Laboratory data

composition	Néel temperature (experimental) [K]
UPd2Si2 (I4/mmm, ThCr2Si2 type)	135
CsNiF3 (P63/mmc, BaNiO3 type, three-dimensional ordering of ferromagnetic chains)	2.61
MnS (face-centred cubic)	160
YBa2Cu2.86Al0.14O6.25 (plane Cu2 ordering (TN1))	404
NaCeMnWO6 (P21)	13
YBa2Cu3O6.1	410
CePt3Si (CePt3B type)	2.2
NpIr2 (cubic)	7.5
MnTiO3 (approximate)	63
UAs0.69Se0.31	135
NaCa2Mn2V3O12 (Ia-3d, garnet)	24.5
Ce0.8(La0.76Y0.24)0.2Sb (Fm-3m, rocksalt)	6.3
NiCO3 (R-3c, trigonal)	25
Mn3ZnN (antiperovskite, on cooling, from volume jump at the antiferromagnetic transition)	165
FeO (Fm-3m, rock-salt, wüstite, slightly iron-deficient)	198
BaCu2Ge2O7	8
CoS1.4Se0.6	90
NH4MnF3 (magnetic transition seen calorimetrically)	75.1
YCr0.15Fe0.85O3 (canted, weak ferromagnet)	510
NpSb (Fm-3m, polycrystal, NaCl structure)	207
GdCu3Fe4O12 (perovskite, approximate)	240
CsNiBr3 (upper of two successive magnetic transitions (TN1))	14.25
TlCr3Se5 (powder)	55
NdBa2Cu3O6.1 (plane Cu2 ordering (TN1))	430
Nd (P63/mmc, double hcp, sinusoidal antiferromagnet)	19
Sr2HoRuO6 (double perovskite)	36
SeMnO3 (Pnma, orthorhombic perovskite)	51
Fe0.5409Co0.4591Cl2	18.1
Mn (I-43m, α, bulk, approximate)	95
(NH4)2FeF5	13
FeF2 (body-centred tetragonal)	79
ErBi	3.9